Reported measurements

[experimental] Al2OSiO4 (at 589 nm, α, greatest principal value): refractive index = 1.68
[experimental] CsNd(SO4)2(H2O)4 (P21/c, at 435 nm, least principal value): refractive index = 1.538
[experimental] LaF3 (film, at 550 nm, evaporated, heated substrate): refractive index = 1.59
[experimental] MgF2 (n_infinity, electronic long-wavelength limit, along c): refractive index = 1.3851
[experimental] Na2SO4 (Fddd, at 589 nm, thenardite, middle principal value, 298 K): refractive index = 1.477
[experimental] NaI (at 589 nm, 298 K): refractive index = 1.775
[experimental] MnAl(PO4)(OH)2(H2O) (at 589 nm, eosphorite, single value listed): refractive index = 1.64
[experimental] PbWO4 (at 589 nm, stolzite, in the basal plane): refractive index = 2.2685
[experimental] LaF3 (at 589 nm, in the basal plane): refractive index = 1.603
[experimental] ZrSiO4 (at 589 nm, zircon, natural, 1.61 wt% HfO2, in the basal plane): refractive index = 1.93
[experimental] MgO (mean index): refractive index = 1.74
[experimental] NH4UO2(NO3)3 (at 589 nm, middle principal value): refractive index = 1.64
[experimental] ThO2 (film, at 550 nm, e-beam evaporated): refractive index = 1.8
[experimental] KHCO3 (at 589 nm, kalicinite, greatest principal value): refractive index = 1.578
[experimental] PbO (Pca21, at 671 nm, massicot, orthorhombic, middle principal value): refractive index = 2.61
[experimental] LiNdP4O12 (monoclinic, along c): refractive index = 1.6